Dithallium tritelluride (Tl₂Te₃) exhibits a band gap of 0.7 eV. Hg₃Te₂Br₂ has a 2.7 eV band gap.